Experimental results

Ni (Fm-3m, (111) face, fcc, for NO) | measured | heat of adsorption 25 kcal/mol
Ta (film, evaporated film, initial heat at zero coverage, for H2, 298 K) | measured | heat of adsorption 45 kcal/mol
W (chemisorption, for CO) | measured | heat of adsorption 100 kcal/mol
Ni (film, chemisorption, low coverage, for CO, 298 K) | measured | heat of adsorption 35 kcal/mol
Cr2O3 (chemisorption, separated from physisorption, for CO, 90 K) | measured | heat of adsorption 12 kcal/mol
Pd ((111) face, for O2) | measured | heat of adsorption 50 kcal/mol
Ag (per O atom relative to free atom, averaged, densest face, for O) | measured | heat of adsorption 80 kcal/mol
Ni ((100) face, low coverage, molecular adsorption, for CO) | measured | heat of adsorption 30 kcal/mol